{"formula": "Ni (for V, 1073 to 1573 K)", "source": "measured", "activation energy of diffusion [eV]": 2.89}
{"formula": "CdS (for Ag)", "source": "measured", "activation energy of diffusion [eV]": 1.2}
{"formula": "NaCl (extrinsic range, for Cl, 623 to 773 K)", "source": "measured", "activation energy of diffusion [eV]": 1.67}
{"formula": "SnZn2O4 (for Zn)", "source": "measured", "activation energy of diffusion [eV]": 3.3}
{"formula": "Si (neutral-vacancy component of diffusivity, for Al)", "source": "measured", "activation energy of diffusion [eV]": 3.41}
{"formula": "CdTe (saturated Cd pressure, for Te, 873 to 1173 K)", "source": "measured", "activation energy of diffusion [eV]": 1.42}
{"formula": "CdSe (congruently subliming composition, for Se, 973 to 1273 K)", "source": "measured", "activation energy of diffusion [eV]": 2.2}
{"formula": "W (bcc, for W)", "source": "measured", "activation energy of diffusion [eV]": 5.6}
{"formula": "InAs (for Ag, 723 to 1173 K)", "source": "measured", "activation energy of diffusion [eV]": 0.26}
{"formula": "Tl (P63/mmc, hcp, for Ag, along c)", "source": "measured", "activation energy of diffusion [eV]": 0.488}
{"formula": "Si (mean of several measurements, above about 800 C, for Sb)", "source": "measured", "activation energy of diffusion [eV]": 4.02}
{"formula": "Fe (Im-3m, bcc, for N)", "source": "measured", "activation energy of diffusion [eV]": 0.78923}
{"formula": "GaSb (paired with D0 2.9e-9 m2/s, for Sn)", "source": "measured", "activation energy of diffusion [eV]": 1.1}
{"formula": "Na (Im-3m, bcc, self-diffusion, for Na)", "source": "measured", "activation energy of diffusion [eV]": 0.5}
{"formula": "V (bcc, activation enthalpy of Snoek relaxation, interstitial solute jumps, for O)", "source": "measured", "activation energy of diffusion [eV]": 1.29}
{"formula": "Si (for O)", "source": "measured", "activation energy of diffusion [eV]": 2.56}